Reported measurements

compound, source, core-level binding energy [eV]
"La0.7Ca0.3MnO3 (2p3/2, Mn3+ component, for Mn)", measured, 640.8